## MgAl2O4 (1273 K)
Experimental results
thermal conductivity: 5.86 W/(m K)

## Co (300 K)
Experimental results
thermal conductivity: 99 W/(m K)

## Yb (298 K)
Experimental results
thermal conductivity: 34.7 W/(m K)

## C (graphite, pyrolytic, along c, 300 K)
Experimental results
thermal conductivity: 5.69 W/(m K)

## Rh (100 K)
Experimental results
thermal conductivity: 186 W/(m K)

## AlN (ceramic, sintered at 5 GPa, 1700 C, 50 min; contains grain-boundary phase; density 3.295 g/cm3)
Experimental results
thermal conductivity: 77.3 W/(m K)

## Cu (773 K)
Experimental results
thermal conductivity: 358.3 W/(m K)

## C (film, graphene, suspended, 4 layers, approximate value, in the basal plane, 298 K)
Experimental results
thermal conductivity: 1300 W/(m K)

## Ag (373 K)
Experimental results
thermal conductivity: 426.1 W/(m K)

## Cu (500 K)
Experimental results
thermal conductivity: 395 W/(m K)

## SiC (293 K)
Experimental results
thermal conductivity: 130 W/(m K)

## C (Fd-3m, diamond, isotopically purified, 0.07% 13C, approximate, 298 K)
Experimental results
thermal conductivity: 3300 W/(m K)

## Cu (polycrystal, electrolytic copper, 99.9% Cu, oxygen-bearing)
Experimental results
thermal conductivity: 395 W/(m K)

## Yb2Zr2O7 (Fm-3m, ceramic, fluorite, 1073 K)
Experimental results
thermal conductivity: 1.58 W/(m K)

## MgGa2O4 (spinel, 298 K)
Experimental results
thermal conductivity: 16.26 W/(m K)

## Ga2O3 (C2/m, β)
Experimental results
thermal conductivity: 21 W/(m K)